Laboratory data

When Li2Pd3B (P4332, filled β-Mn type) is measured, the unit cell is a = 6.753 Å.
When Sr5Sb3 (P63/mcm, Mn5Si3 type) is measured, the unit cell is a = 9.496 Å, c = 7.422 Å.